Laboratory data

composition & method & heat capacity [J/(mol K)] \\
\hline
PbBr2 & experiment & 81.9 \\